Laboratory data

In the laboratory, ZrC shows a microindentation hardness of 25.09 GPa.

According to lab measurements, ZnSiP2 (I-42d, chalcopyrite) has a microindentation hardness of 12.3 GPa.

In the laboratory, Cu2GeTe3 (298 K) shows a microindentation hardness of 3 GPa.

In the laboratory, TiO2 (398 K) shows a microindentation hardness of 7.8457 GPa.

In the laboratory, Si3N4 (ceramic, 298 K) shows a microindentation hardness of 17.5 GPa.

In the laboratory, Y2O3 (ceramic, approximate value) shows a microindentation hardness of 10 GPa.

According to lab measurements, TiO2 has a microindentation hardness of 11 GPa.

According to lab measurements, VC (ceramic) has a microindentation hardness of 20.9 GPa.

According to lab measurements, Cr3B (ceramic) has a microindentation hardness of 11 GPa.

According to lab measurements, CrSi (cubic) has a microindentation hardness of 10 GPa.

According to lab measurements, Si has a microindentation hardness of 7.95 GPa.

In the laboratory, TaB2 (hexagonal) shows a microindentation hardness of 25 GPa.

According to lab measurements, Mg2Si (Fm-3m, 1 h loading time, 573 K) has a microindentation hardness of 1.77 GPa.

In the laboratory, SiC (α (hexagonal)) shows a microindentation hardness of 35 GPa.

In the laboratory, BAs (F-43m, sphalerite, approximate value) shows a microindentation hardness of 19 GPa.

In the laboratory, B4C (rhombohedral) shows a microindentation hardness of 45 GPa.

In the laboratory, ZrSi shows a microindentation hardness of 10.3 GPa.

In the laboratory, SiC shows a microindentation hardness of 26 GPa.

According to lab measurements, CdGeP2 (chalcopyrite) has a microindentation hardness of 5.65 GPa.

According to lab measurements, BAs (F-43m, sphalerite) has a microindentation hardness of 19 GPa.

In the laboratory, V3B2 (load 0.5 N, 298 K) shows a microindentation hardness of 22.4 GPa.

According to lab measurements, BN (hexagonal) has a microindentation hardness of 2 GPa.

According to lab measurements, SiC (α, hexagonal) has a microindentation hardness of 35 GPa.

In the laboratory, VB2 (load 1 N, 298 K) shows a microindentation hardness of 20.6 GPa.